Task: give the experimental result for Ir (cubic, 293 K).
Answer: density 22.562 g/cm³